{"formula": "(NH4)2SO4 (mascagnite)", "source": "measured", "refractive index": 1.533}
{"formula": "FePO4 (Pnma, at 589 nm, heterosite, natural mineral, may contain Mn, greatest principal value)", "source": "measured", "refractive index": 1.91}
{"formula": "Al2O3 (at 694.3 nm, ruby, doped with 0.05 wt% Cr3+, along c)", "source": "measured", "refractive index": 1.755}
{"formula": "Rb4CdCl6 (at 589 nm)", "source": "measured", "refractive index": 1.58}
{"formula": "Rb2Ni(SO4)2(H2O)6 (at 434 nm, middle principal value)", "source": "measured", "refractive index": 1.5062}
{"formula": "RbIn(SO4)2(H2O)3 (at 589 nm, greatest principal value)", "source": "measured", "refractive index": 1.556}
{"formula": "HIO3 (at 500 nm, α, greatest principal value)", "source": "measured", "refractive index": 2.0192}
{"formula": "GaN (at 1240 nm, hexagonal, at photon energy 1 eV)", "source": "measured", "refractive index": 2.33}
{"formula": "NaCa3(UO2)(CO3)3(SO4)F(H2O)10 (Cmmm, at 589 nm, schröckingerite, natural, Argentina, middle principal value)", "source": "measured", "refractive index": 1.543}
{"formula": "SiO2 (tridymite, single average value)", "source": "measured", "refractive index": 1.47}
{"formula": "K2S3O6 (at 589 nm, greatest principal value)", "source": "measured", "refractive index": 1.602}
{"formula": "CaZn2(PO4)2(H2O)2 (at 589 nm, parascholzite, least principal value)", "source": "measured", "refractive index": 1.587}
{"formula": "Na0.2Ca0.8Al1.8Si2.2O8 (at 589 nm, low plagioclase (bytownite), middle principal value)", "source": "measured", "refractive index": 1.5729}
{"formula": "HfO2 (film, at 550 nm, sputtered film)", "source": "measured", "refractive index": 2}
{"formula": "CdS (at 535 nm, in the basal plane)", "source": "measured", "refractive index": 2.628}
{"formula": "Na2Mg6Si8O22F2 (C2/m, at 589 nm, fluor-magnesio-richterite, least principal value)", "source": "measured", "refractive index": 1.5756}
{"formula": "CaSO4(H2O)0.5 (at 589 nm, β-hemihydrate, varies with preparation, greatest principal value)", "source": "measured", "refractive index": 1.556}
{"formula": "KH2PO4 (at 213.856 nm, tetragonal, along c)", "source": "measured", "refractive index": 1.5461}
{"formula": "FeSO4(H2O) (C2/c, at 589 nm, szomolnokite, middle principal value)", "source": "measured", "refractive index": 1.623}
{"formula": "CaCO3 (R-3c, at 500 nm, calcite, in the basal plane, 298 K)", "source": "measured", "refractive index": 1.665}
{"formula": "BaTi4O9 (at 589 nm, orthorhombic, middle principal value)", "source": "measured", "refractive index": 2.41}
{"formula": "KAl2(AlSi3O10)(OH)2 (at 589 nm, muscovite, natural, 1.37% Fe2O3, middle principal value)", "source": "measured", "refractive index": 1.589}
{"formula": "Ba10(PO4)6(CO3) (at 589 nm, hexagonal, along c)", "source": "measured", "refractive index": 1.683}
{"formula": "SiO2 (amorphous, at 580 nm, fused quartz, 298 K)", "source": "measured", "refractive index": 1.458}